Values from experiment

compound, source, cohesive energy [eV per atom]
Ne (fcc), experimental, 0.02
Cr2O3, experimental, 5.54
BaF2, experimental, 5.31
Zr (heat of sublimation), experimental, 6.14